Laboratory data

formula & method & activation energy of diffusion [kJ/mol] \\
\hline
Ni (fcc, second term of two-exponential fit, for Ni) & experiment & 357 \\
Cu (polycrystal, for Zn, 1163 to 1273 K) & experiment & 198.8 \\